[experimental] Cu2S (chalcocite): melting point = 1130 °C
[experimental] Zr5Si3: melting point = 2180 °C
[experimental] K2TiF6: melting point = 899 °C
[experimental] V2O5 (zone-refined, high purity): melting point = 690 °C
[experimental] Mn2Sb (congruent maximum, 99.8% pure Mn used): melting point = 948 °C
[experimental] CdGe9Se10 (γ, incongruent): melting point = 668 °C
[experimental] NbCl5: melting point = 204 °C
[experimental] SeCl4 (sublimes at 196 C): melting point = 305 °C
[experimental] PbCl2 (α): melting point = 501 °C
[experimental] CrB2 (P6/mmm, AlB2 type): melting point = 2200 °C
[experimental] HfB2 (P6/mmm, ZrB2 type, hexagonal): melting point = 3240 °C
[experimental] LuCl3: melting point = 905 °C
[experimental] Tl4SCl4: melting point = 440 °C
[experimental] ThC1.8 (maximum of the system): melting point = 2670 °C
[experimental] Si2Cl6: melting point = 2.5 °C
[experimental] CdEr2S4 (Fd-3m, spinel, congruent): melting point = 1470 °C
[experimental] MgCr2O4: melting point = 2390 °C
[experimental] SiCl4: melting point = -70 °C
[experimental] Al2O3 (R-3c, corundum): melting point = 2040 °C
[experimental] SiBr3I: melting point = 14 °C
[experimental] CsPbCl3: melting point = 610 °C
[experimental] Tc (P63/mmc, hcp): melting point = 2140 °C
[experimental] SrSi (congruent): melting point = 1140 °C
[experimental] Na2S4 (cubic): melting point = 275 °C